Laboratory data

[experimental] GaAs (acceptor, ground level, for Cu): defect level above the valence band = 0.15 eV
[experimental] C (Fd-3m, diamond, acceptor, activation energy, for B): defect level above the valence band = 0.37 eV